Values from experiment

Measurements on Li2MnF5 (bridging F, long bond, for Mn-F) yield a bond length of 2.1 Å.
Measurements on TlI (Cmcm, TlI type (B33), for Tl-I) yield a bond length of 3.4 Å.
Measurements on KHg(NCO)3 (Pnma, for Hg-N) yield a bond length of 2.1 Å.
Measurements on Ni21Sn2P6 (Fm-3m, C6Cr23 type, for Ni-Sn) yield a bond length of 2.6 Å.
Measurements on H3BO3 (P-1, sassolite, triclinic, for B-O) yield a bond length of 1.4 Å.
By experiment, one obtains for K2Cr2O7 (P-1, bridging O, average, for Cr-O) a bond length of 1.8 Å.
By experiment, one obtains for HoRhSi (Pnma, TiNiSi type, mean over distorted tetrahedron, for Rh-Si) a bond length of 2.5 Å.
Measurements on NbAs2 (NbAs2 type, monoclinic, for As-As) yield a bond length of 2.5 Å.
Measurements on C (P63/mmc, lonsdaleite, for C-C) yield a bond length of 1.5 Å.
By experiment, one obtains for Ar (fcc, for Ar-Ar) a bond length of 3.8 Å.
By experiment, one obtains for Ba1.14Mo8O16 (triclinic, Mo(2)-O(3), distorted clusters, for Mo-O) a bond length of 2 Å.
Measurements on Ba0.3333Sr0.6667CuO2 (P4/mmm, powder, infinite-layer tetragonal, synthesised at 60 kb and 1050 C, poorly crystallised, for Cu-O) yield a bond length of 2 Å.
Measurements on Dy4B4O11F2 (C2/c, mean in BO4 tetrahedra, for B-O, 293 K) yield a bond length of 1.5 Å.
Measurements on N2H4(H2O) (solid, for N-N) yield a bond length of 1.4 Å.
Measurements on Si0.6C0.4 (amorphous, film, PECVD film from SiH4/CH4/H2, Gaussian fit of first RDF peak, for Si-Si) yield a bond length of 2.4 Å.
By experiment, one obtains for As (for As-As) a bond length of 2.5 Å.
Measurements on Y3Si3O10(OH) (P21/c, monoclinic, P21/n, average over 7-coordinate Y1, Y2 sites, for Y-O) yield a bond length of 2.3 Å.
Measurements on Rb3C60 (Fm-3m, powder, fcc, closest carbon-metal distance, for Rb-C, 300 K) yield a bond length of 3.3 Å.
Measurements on Ni (cF4, for Ni-Ni, 298 K) yield a bond length of 2.5 Å.
Measurements on Nb3Cl5O2 (Pmmn, Nb2-O, inner ligand, for Nb-O) yield a bond length of 2 Å.
By experiment, one obtains for Al2Cs6P4 (P21/c, terminal bonds, for Al-P) a bond length of 2.2 Å.
By experiment, one obtains for Na2Pd(CN)4(H2O)3 (first of two Pd environments, for C-N) a bond length of 1.1 Å.
Measurements on SrGa2Si2O8 (C2/c, feldspar (celsian-like), mean, for Si-O) yield a bond length of 1.6 Å.
Measurements on K2CuF4 (shortest bond of Jahn-Teller distorted octahedron, for Cu-F) yield a bond length of 1.9 Å.
Measurements on Na2NiZr(P2O7)2 (average over Na(2) site polyhedron, for Na-O) yield a bond length of 2.6 Å.
Measurements on AgSbTe2 (Pm-3m, powder, mixed Ag/Sb site to Te, for Ag-Te, 295 K) yield a bond length of 3 Å.
By experiment, one obtains for LaRe2Si2 (Imma, for Si-Si) a bond length of 2.3 Å.
Measurements on KAlSi2O6 (I41/a, leucite, mean of 6 K-O distances, for K-O) yield a bond length of 3 Å.
By experiment, one obtains for ZnS (same value given for zincblende and wurtzite forms, for Zn-S) a bond length of 2.4 Å.
By experiment, one obtains for NbSe3 (Se-Se pair in chain with longest pair, for Se-Se) a bond length of 2.9 Å.
Measurements on Te (A8, for Te-Te, 298 K) yield a bond length of 2.8 Å.
By experiment, one obtains for Nd (Im-3m, bcc, high-temperature phase, stable above 868 C, for Nd-Nd) a bond length of 3.6 Å.